## Nd0.5Sr0.5MnO3 (Pnma, orthorhombic perovskite, GdFeO3 type, first-order ferromagnetic-to-antiferromagnetic transition with charge ordering)
Lab-measured results
Néel temperature: 158 K

## LaCrO3 (perovskite)
Lab-measured results
Néel temperature: 293 K